Measured properties

Researchers measured Au (273 K) and found that its resistivity is 2.04 μΩ cm. When Fe (industrial electrolytic iron, 293 K) is measured, the resistivity is 10.5 μΩ cm. When Na (Im-3m, bcc, 273 K) is measured, the resistivity is 4.27 μΩ cm. When Na (293 K) is measured, the resistivity is 4.9 μΩ cm. Researchers measured NpAl2 (Fd-3m, MgCu2 type, approximate, 300 K) and found that its resistivity is 200 μΩ cm. When Al65Cu20Ru15 (icosahedral quasicrystal, 300 K) is measured, the resistivity is 6900 μΩ cm. When Cs (ideal, residual resistivity subtracted, 250 K) is measured, the resistivity is 16.06 μΩ cm. Researchers measured NiSi2 (film, 56 nm layer, Ni-implanted Si, as implanted, Si:Ni 2.15, 300 K) and found that its resistivity is 75.6 μΩ cm. When Ir (100 K) is measured, the resistivity is 1.16 μΩ cm. When Au0.9932Ge0.0068 (dilute alloy, 0.25 mass% Ge) is measured, the resistivity is 5.792 μΩ cm. Researchers measured Pt (fcc) and found that its resistivity is 10.3 μΩ cm. Researchers measured Ga (orthorhombic, along b, 273 K) and found that its resistivity is 7.5 μΩ cm. When Cu (polycrystal, 99.9% Cu, electrical grade, 293 K) is measured, the resistivity is 1.78 μΩ cm. Researchers measured Ir (293 K) and found that its resistivity is 5.1 μΩ cm. When Pt0.9Ir0.1 (alloy, includes impurity scattering, 293 K) is measured, the resistivity is 24.8 μΩ cm. When Pd (1073 K) is measured, the resistivity is 35.6 μΩ cm. When Ni (99.6% pure, 293 K) is measured, the resistivity is 9.5 μΩ cm. When Np (ideal, residual resistivity subtracted, 80 K) is measured, the resistivity is 49.8 μΩ cm. When Be (1160 K) is measured, the resistivity is 31 μΩ cm. Researchers measured Cu (polycrystal, oxygen-free copper, 99.9%, typical wrought) and found that its resistivity is 1.71 μΩ cm. When Ni0.76Fe0.24 (77 K) is measured, the resistivity is 5 μΩ cm. When Ni0.776Fe0.224 is measured, the resistivity is 16 μΩ cm. Researchers measured Cu (conductivity, commercial purity Cu-ETP) and found that its resistivity is 1.79 μΩ cm. When Co (973.2 K) is measured, the resistivity is 48 μΩ cm.